Measured properties

Task: give the experimental result for LaCl3 (hexagonal).
Answer: formation enthalpy -1070 kJ/mol

Q: What formation enthalpy has been measured for MgCl2 (298 K)?
A: -642 kJ/mol.